Values from experiment

By experiment, one obtains for SiC (4H, (+/0) transition, at thermally oxidized (0001)/SiO2 interface, approximate, for carbon dangling bond) a defect level above the valence band of 0.6 eV. By experiment, one obtains for Si (donor, approximate, for Au) a defect level above the valence band of 0.35 eV.